Experiment gives Pb(Zr0.54Ti0.46)O3 (ceramic, perovskite, poled ceramic, perpendicular to poling axis, constant stress, in the basal plane, 298 K) a static permittivity of 990.
Experiment gives Al2O3 (ceramic, >99% Al2O3, unirradiated) a static permittivity of 10.
Experiments find that Al6Si2O13 (ceramic, mullite, at 1 MHz, package material) has a static permittivity of 6.8.
Experiments find that Ge has a static permittivity of 17.
Experiment gives Be3Al2Si6O18 (beryl, at 400 MHz, along c) a static permittivity of 5.5.
Experiment gives Bi0.68Pb0.32Fe0.54Zn0.07Ti0.39O3 (ceramic, perovskite, fine-grained, poled, along poling direction) a static permittivity of 302.
Experiments find that PbMoO4 (at 1.6 kHz, along a, 297.5 K) has a static permittivity of 34.
Experiment gives Sr5Nb4O15 (ceramic, microwave frequency) a static permittivity of 40.
Experiments find that Y2O3 (amorphous, film) has a static permittivity of 12.
Experiments find that Ca4.85Zn0.15Ta2TiO12 (ceramic, complex perovskite, at microwave frequency (about 4 GHz)) has a static permittivity of 37.
Experiment gives Pb(Zr0.975Ti0.025)O3 (ceramic, with 1 wt% Nb2O5 added, 295 K) a static permittivity of 250.
Experiments find that Al2SiO4F2 (topaz, at 100 kHz, natural mineral, before irradiation, 298 K) has a static permittivity of 6.4.
Experiment gives BaTiO3 (ceramic, 3D printed by DLP, sintered) a static permittivity of 2760.
Experiments find that Fe3(PO4)2(H2O)8 (vivianite, at radio frequency) has a static permittivity of 6.1.
Experiment gives Ba0.917Ca0.083TiO3 (ceramic, poled, clamped; 95 wt% BaTiO3, 5 wt% CaTiO3, along c, 298 K) a static permittivity of 910.
Experiments find that HfO2 (approximate value) has a static permittivity of 25.
Experiment gives La5AlTi3O15 (ceramic, microwave frequency) a static permittivity of 33.
Experiments find that MgO (microwave substrate) has a static permittivity of 9.8.
Experiments find that Al2O3 (ceramic, at 1 to 3 GHz, commercial alumina ceramic, 298 K) has a static permittivity of 9.9.
Experiment gives Ca2AlNbO6 (ceramic, at 7.02 GHz) a static permittivity of 27.
Experiments find that AlAs (300 K) has a static permittivity of 10.
Experiments find that Ba0.4Na0.2NbO3 (orthorhombic mm2, constant strain, along c) has a static permittivity of 30.
Experiments find that (K0.5Na0.5)0.94Ba0.06Nb0.94Zr0.003Ti0.057O3 (ceramic, Mn-doped, eps33 at constant stress, poled) has a static permittivity of 1190.
Experiment gives (AlF)2SiO4 (topaz, at 7 kHz, along b, 297 K) a static permittivity of 6.6.
Experiment gives CaTiO3 (microwave dielectric constant) a static permittivity of 170.
Experiment gives Ge (undoped, 300 K) a static permittivity of 16.
Experiments find that YAlO3 (at 10 GHz, 77 K) has a static permittivity of 16.
Experiment gives SmGdO3 (ceramic, approximate, from capacitance) a static permittivity of 19.
Experiments find that HfO2 (film, cubic, Al-doped) has a static permittivity of 40.
Experiments find that PbMg0.1933Nb0.3867Ti0.42O3 (tetragonal perovskite, single-domain, constant stress, along a, 298 K) has a static permittivity of 8630.
Experiments find that Pb3Sc2WO9 (perovskite, 293 K) has a static permittivity of 2300.
Experiment gives SiO2 (amorphous, at 100 MHz, 293 K) a static permittivity of 3.8.